Measured properties

By experiment, one obtains for Pb2Bi2O5 a melting point of 625 °C.